Experimental results

compound	activation energy of diffusion (lab-measured) [kcal/mol]
Ti (polycrystal, β, low-energy term of two-exponential fit, for Cr, 1243 to 1923 K)	36.6
Ar (solid, self-diffusion, for Ar)	4.15
Al0.468Ni0.532 (polycrystal, for Ni, 1273 to 1623 K)	65.5
U (γ, chemical diffusion, for La, 1123 to 1363 K)	55.7
Fe (α, paramagnetic, for Ni, 1083 to 1173 K)	56.1
UO2 (polycrystal, for Np, 1473 to 1773 K)	109
V (bcc, low-temperature branch of curved Arrhenius plot, for V, 1113 to 1629 K)	73.6
Ti (polycrystal, β, lower-energy term of two, for Mn, 1173 to 1873 K)	33.7